CeO2 (Fm-3m, fluorite) by measurement -> band gap 2.92 eV
CdTe (film, direct, electrodeposited film, optical absorption) by measurement -> band gap 1.5 eV
In2O3 (Ia-3, bixbyite, indirect, from optical absorption, approximate) by measurement -> band gap 2.7 eV
Si by measurement -> band gap 1.16 eV
ZnO (electron concentration above 1e21 cm-3) by measurement -> band gap 3.35 eV
Li2CdGeS4 (orthorhombic) by measurement -> band gap 3.15 eV
Cs4CuSb2Cl12 (<111>-oriented layered perovskite) by measurement -> band gap 1.0 eV
GaAs (direct, low temperature, approximate) by measurement -> band gap 1.52 eV
FeSi2 (β, intrinsic) by measurement -> band gap 0.8 eV
Tl4SnS4 by measurement -> band gap 1.31 eV
As2S3 (orpiment) by measurement -> band gap 2.5 eV
Cu2ZnSnSe4 (film, solar cell absorber layer, EQE edge linear extrapolation) by measurement -> band gap 0.93 eV
InAs (direct, 77 K) by measurement -> band gap 0.42 eV
CdS (β) by measurement -> band gap 2.5 eV
ZnS (thermal gap, corrected for mobility temperature dependence, intrinsic conductivity) by measurement -> band gap 3.67 eV
HgO (montroydite) by measurement -> band gap 1.9 eV